Values from experiment

Ba (approximate, 298 K) | experimental | Grüneisen parameter 0.9
Ta0.55Rh0.45 (amorphous) | experimental | Grüneisen parameter 1.72